{"formula": "Pt ((100) face, bond energy relative to gaseous O atom, for O)", "source": "experimental", "heat of adsorption [kcal/mol]": 82}